Measured properties

Zn (hexagonal, 293 K) | experimental | resistivity 5.91 μΩ cm
Rb (Im-3m, bcc, 293.15 K) | experimental | resistivity 12.5 μΩ cm
Ir0.2Pt0.8 | experimental | resistivity 30 μΩ cm
Ag0.9941Sn0.0059 (293.85 K) | experimental | resistivity 4.31 μΩ cm
Au (approximate conductivity, 293 K) | experimental | resistivity 2.22 μΩ cm
Pt0.958W0.042 (composition converted from weight percent) | experimental | resistivity 36 μΩ cm
Ni (99.95%+ purity including Co, 293 K) | experimental | resistivity 6.84 μΩ cm
Fe80B20 (amorphous, electrical conductivity, 298 K) | experimental | resistivity 120 μΩ cm